Measured properties

Experiments find that (TaSe4)2I (Peierls gap 2Δ of the charge-density-wave state) has a band gap of 0.3 eV.
Experiments find that AlN (gate dielectric) has a band gap of 6.0 eV.
Experiment gives CdS (bulk macrocrystals) a band gap of 2.4 eV.
Experiment gives PbS (at L point, 300 K) a band gap of 0.4 eV.